Reported measurements

composition	cohesive energy (measured) [kcal/mol]
Au (heat of sublimation to free atoms, 298 K)	82
PbBr2 (298 K)	168
Ba (heat of sublimation at 25 C, 298 K)	42
Yb (heat of sublimation at 25 °C, 298 K)	38
Be (enthalpy of sublimation)	78
Be (hcp)	75
Ni (heat of atomization at 25 C, 298 K)	101
Ce (enthalpy of formation of gaseous atoms at 298 K, 298 K)	101
Cs (heat of atomization at 25 C, 298 K)	19
Sm (heat of sublimation at 298 K, 298 K)	49
Mg (heat of atomization at 25 C, 298 K)	36
Pd (enthalpy of atomization at 298.15 K, 298 K)	91
Co (298 K)	105
Tm	58
Sc (heat of atomization at 298 K, 298 K)	88
Sn (heat of sublimation at 25 C, 298 K)	72
W (latent heat of sublimation)	202
Ru (standard enthalpy of formation of the gaseous atom)	160
Si (enthalpy of atomisation at 298 K, 298 K)	106
Cr (298 K)	95
Au (heat of sublimation at 298 K, 298 K)	88
Ba (enthalpy of atomisation at 298 K, not 0 K, 298.15 K)	42